Laboratory data

## TiO2 (P42/mnm, rutile, reduced TiO2-x, at constant oxygen pressure 1.7e-16 atm, for Ti)
Measured results
activation energy of diffusion: 112 kcal/mol

## Mo (for Cs, 1273 to 1743 K)
Measured results
activation energy of diffusion: 28 kcal/mol

## Ti (Im-3m, β, H2 at 760 mm Hg, for H, 1073 to 1273 K)
Measured results
activation energy of diffusion: 6.6 kcal/mol

## Pb (Fm-3m, fcc, for Pb, 423 to 593 K)
Measured results
activation energy of diffusion: 26 kcal/mol

## Ge (for Ge, 1003 to 1189 K)
Measured results
activation energy of diffusion: 69 kcal/mol

## SiO2 (amorphous, fused silica, Ilmenau silica glass, homogeneous region, for Na, 1073 to 1373 K)
Measured results
activation energy of diffusion: 22 kcal/mol

## CaTiSiO5 (titanite, for Pb)
Measured results
activation energy of diffusion: 79 kcal/mol

## Fe0.9661C0.0339 (polycrystal, for Fe, 1273 to 1573 K)
Measured results
activation energy of diffusion: 54 kcal/mol

## Cu0.92Zn0.08 (for Zn, 1073 K)
Measured results
activation energy of diffusion: 40 kcal/mol

## Ti0.7V0.3 (polycrystal, for U, 1173 to 1673 K)
Measured results
activation energy of diffusion: 47 kcal/mol

## Ni0.507Al0.493 (δ, for Co, 1423 to 1623 K)
Measured results
activation energy of diffusion: 81 kcal/mol

## Fe (Fm-3m, γ (fcc), for Al, 1223 to 1373 K)
Measured results
activation energy of diffusion: 56 kcal/mol

## ZnO (for Zn, 1173 to 1298 K)
Measured results
activation energy of diffusion: 73 kcal/mol

## Al (for Mg)
Measured results
activation energy of diffusion: 29 kcal/mol

## Cr0.1Ni0.9 (polycrystal, for Cr, 1373 to 1543 K)
Measured results
activation energy of diffusion: 66 kcal/mol

## Fe0.8Ni0.2 (Fm-3m, gamma, chemical interdiffusion, for Ni, 1273 to 1563 K)
Measured results
activation energy of diffusion: 76 kcal/mol